Task: give the experimental result for RbFeF3 (perovskite).
Answer: unit cell a = 4.17 Å

Task: give the experimental result for NH4Fe3(SO4)2(OH)6 (R-3m, ammoniojarosite).
Answer: unit cell a = 7.33 Å, c = 17.5 Å

Q: What unit cell has been measured for DyNi3Al16 (orthorhombic)?
A: a = 4.02 Å, b = 15.86 Å, c = 27.01 Å.

Task: give the experimental result for TmGaO3 (orthorhombic).
Answer: unit cell a = 5.22 Å, b = 5.51 Å, c = 7.5 Å

Task: give the experimental result for C (Fd-3m, powder, diamond, heavily boron-doped, higher-boron phase, with vacancies, 293 K).
Answer: unit cell a = 3.58 Å

Task: give the experimental result for Pb2Cr2Si2O9.
Answer: unit cell a = 6.88 Å, b = 10.84 Å, c = 10.01 Å

Task: give the experimental result for Na3Au(S2O3)2(H2O)2.
Answer: unit cell a = 18.24 Å, b = 5.46 Å, c = 11.37 Å

Q: What unit cell has been measured for AgI (Im-3m, α, 573 K)?
A: a = 5.08 Å.